Measured properties

As measured, GaSb (300 K) is found to have a zone-centre TO phonon of 230 cm⁻¹.
As measured, InN (P63mc, film, 3e+18 carriers per cm³, wurtzite, E1, n-type, in the basal plane) is found to have a zone-centre TO phonon of 477 cm⁻¹.